Laboratory data

C (amorphous, film, at 632 nm, diamond-like carbon, Nd:YAG laser-sputtered from graphite, 25% sp2) | experimental | extinction coefficient 0.32
Co (at 476.8 nm, in the basal plane) | experimental | extinction coefficient 3.3